compound	magnetic order (measured)
NiMnF6 (R-3, LiSbF6 type)	ferromagnetic
Ce	antiferromagnetic
MnNi (ordered f.c. tetragonal, c/a < 1)	antiferromagnetic
Gd2Co14B	ferrimagnetic
Zn0.98Mn0.02O (P63mc, polycrystal, wurtzite, low-temperature processed pellet, 300 K)	ferromagnetic
CrTe2 (P-3m1, 1T)	ferromagnetic
EuSe (Fm-3m, NaCl type)	antiferromagnetic
SmCu3Fe4O12 (perovskite)	antiferromagnetic
Ho6Mn23	ferrimagnetic
CaFe2As2 (orthorhombic)	antiferromagnetic
Ni53Mn22Ga25 (martensite, 200 K)	ferromagnetic
Pr0.7Gd0.3B4	antiferromagnetic
Er2PdSi3	antiferromagnetic
NaFe4Sb12 (Im-3, filled skutterudite, itinerant)	ferromagnetic
Cr2O3	antiferromagnetic
ErH2	antiferromagnetic